Laboratory data

Fe (absolute saturation, 0 K) by measurement -> saturation moment per atom 2.2 μB
CrFe2O4 (Fd-3m, spinel, approximate) by measurement -> saturation moment per atom 0.29 μB